Measured properties

By experiment, one obtains for NiO (298 K) an electronic permittivity of 5.7.

Measurements on InP (F-43m, zincblende) yield an electronic permittivity of 9.61.

By experiment, one obtains for InP (low-frequency limit of interband (electronic) response) an electronic permittivity of 9.6.

Measurements on Pb0.50Sn0.50Te (4.5e+20 carriers per cm³, p-type, 300 K) yield an electronic permittivity of 39.3.

By experiment, one obtains for InN (P63mc, film, wurtzite, extrapolated to zero photon energy, n-type, sample with highest electron concentration, in the basal plane) an electronic permittivity of 7.61.

By experiment, one obtains for CuGeO3 (along x) an electronic permittivity of 3.5.

By experiment, one obtains for LiBr an electronic permittivity of 3.161.

Measurements on CdSe (optical dielectric constant) yield an electronic permittivity of 5.8.

Measurements on As (amorphous, film, from low-frequency refractive index) yield an electronic permittivity of 18.4.

Measurements on KCl (squared refractive index extrapolated from visible to infinite wavelength) yield an electronic permittivity of 2.17.

Measurements on MnTe2 (ceramic) yield an electronic permittivity of 12.5.

By experiment, one obtains for Bi2S3 (along c, 300 K) an electronic permittivity of 13.